Measured properties

## K2.35Cu0.825(Cu3O)2(PO4)4 (monoclinic 2x2x2 shchurovskyite-type superstructure)
Experimental results
unit cell: a = 16.714 Å, b = 11.297 Å, c = 16.803 Å

## Ag8SiS6 (α'', cubic low-temperature phase, 298 K)
Experimental results
unit cell: a = 21 Å

## Nb3Si (P42/n, Ti3P type)
Experimental results
unit cell: a = 10.21 Å, c = 5.19 Å

## NiMnSb (F-43m, C1_b half-Heusler)
Experimental results
unit cell: a = 5.92 Å

## Al2O3 (P-4m2, γ', tetragonal spinel superstructure)
Experimental results
unit cell: a = 5.611 Å, c = 24.45 Å

## BaSnF4 (powder)
Experimental results
unit cell: a = 4.356 Å

## DyNiSi2 (CeNiSi2 type)
Experimental results
unit cell: a = 3.971 Å, b = 16.025 Å, c = 3.949 Å

## Mg1.4Fe0.6SiS4 (orthorhombic)
Experimental results
unit cell: a = 12.633 Å, b = 7.348 Å, c = 5.901 Å

## CaIr4Sb11Sn (Im-3, filled skutterudite)
Experimental results
unit cell: a = 9.269 Å

## PuIn3 (Pm-3m, Cu3Au type)
Experimental results
unit cell: a = 4.61 Å

## Ce2Te5 (Nd2Te5 type)
Experimental results
unit cell: c = 4.42 Å

## Cd (hexagonal, 298 K)
Experimental results
unit cell: a = 2.973 Å, c = 5.607 Å

## PrMnO3 (orthorhombic perovskite)
Experimental results
unit cell: a = 5.454 Å, b = 5.809 Å

## EuB6.02 (composition from chemical analysis)
Experimental results
unit cell: a = 4.187 Å

## Y(OH)2Cl (2s orthorhombic Ln(OH)2Cl type)
Experimental results
unit cell: c = 12.56 Å

## Pb3O4 (minium)
Experimental results
unit cell: a = 8.824 Å